Laboratory data

[experimental] PbO (at 589 nm, litharge, single listed value): refractive index = 2.66
[experimental] (NH4)4CdCl6 (at 589 nm, least principal value): refractive index = 1.6038
[experimental] RbTiOPO4 (at 1064 nm, orthorhombic, greatest principal value, 293 K): refractive index = 1.854
[experimental] CaWO4 (I41/a, at 589 nm, scheelite, least principal value): refractive index = 1.92